compound, source, monoclinic angle β [°]
Ba3In2P4 (monoclinic), experimental, 90